Laboratory data

- LiNbO3 (in the basal plane): static permittivity (experimental) 85
- Mg3CoNb2O9 (ceramic, ordered corundum-type, at microwave frequencies): static permittivity (experimental) 12.3
- Ba3La2Ti2Nb2O15 (ceramic, microwave frequency): static permittivity (experimental) 49.8
- Ba0.917Ca0.083TiO3 (ceramic, tetragonal perovskite, poled, free (constant stress), along poling axis): static permittivity (experimental) 1200